Q: What shear modulus has been measured for Tb (P63/mmc, hcp)?
A: 22.9 GPa.

Q: What shear modulus has been measured for MgO (isotropic-solid value)?
A: 129 GPa.